| Crystal | $E_g$ (eV) |
|---|---|
| CdGaInS4 | 2.58 |
| EuFBiS2 | 0 |